Rb (Im-3m, bcc) by measurement -> work function 2.2 eV